Laboratory data

compound & method & vacancy migration energy [eV] \\
\hline
MgO (for O) & experiment & 2.42 \\
NaCl (for Na, 523 to 993 K) & experiment & 0.8 \\
PbF2 (β, for F) & experiment & 0.33 \\
Cu (stage III recovery, electron irradiated) & experiment & 0.7 \\
Ni (Fm-3m, fcc) & experiment & 1.04 \\
Au (single vacancy, for Au, 423 K) & experiment & 0.94 \\
Al2O3 (sapphire (alpha), doubly charged oxygen vacancy, for O) & experiment & 2.5 \\
AgBr (Fm-3m, rocksalt, Debye-Hückel defect interactions included, for Ag) & experiment & 0.3 \\
Si (neutral monovacancy, float-zone, He-implanted, uncertainty 0.28 eV, for Si) & experiment & 0.46 \\
KBr (for K) & experiment & 0.66 \\
Si (doubly negative vacancy (V2-), ground state) & experiment & 0.18 \\
NaI (for Na, 385 to 900 K) & experiment & 0.45 \\